{"formula": "VN (film, cubic, epitaxial single-crystal film on MgO(001))", "source": "measured", "elastic constant C11 [GPa]": 533}
{"formula": "Ar (Fm-3m, fcc, adiabatic, low temperature)", "source": "measured", "elastic constant C11 [GPa]": 3.9}
{"formula": "TiB2 (P6/mmm, hexagonal)", "source": "measured", "elastic constant C11 [GPa]": 671}
{"formula": "Mg0.8Fe0.2SiO3 (orthorhombic (bronzite))", "source": "measured", "elastic constant C11 [GPa]": 228.6}
{"formula": "GaAs (cubic)", "source": "measured", "elastic constant C11 [GPa]": 118.1}
{"formula": "Fe0.91Si0.09 (cubic, 298 K)", "source": "measured", "elastic constant C11 [GPa]": 216.4}
{"formula": "NaAlSi3O8 (albite, treated as monoclinic, 298 K)", "source": "measured", "elastic constant C11 [GPa]": 74}
{"formula": "Na0.44Ca0.56Al1.56Si2.44O8 (plagioclase)", "source": "measured", "elastic constant C11 [GPa]": 98.9}
{"formula": "U (α, 293 K)", "source": "measured", "elastic constant C11 [GPa]": 215}
{"formula": "SiO2 (α-cristobalite, 298 K)", "source": "measured", "elastic constant C11 [GPa]": 59.4}
{"formula": "CdGeAs2", "source": "measured", "elastic constant C11 [GPa]": 98}
{"formula": "CuCl (F-43m, sphalerite)", "source": "measured", "elastic constant C11 [GPa]": 45.4}
{"formula": "Mg1.8Fe0.2SiO4 (olivine, 700 K)", "source": "measured", "elastic constant C11 [GPa]": 305}
{"formula": "Mg (hexagonal, 293 K)", "source": "measured", "elastic constant C11 [GPa]": 59.7}
{"formula": "NH4H2PO4", "source": "measured", "elastic constant C11 [GPa]": 67.6}
{"formula": "Bi (80 K)", "source": "measured", "elastic constant C11 [GPa]": 68.6}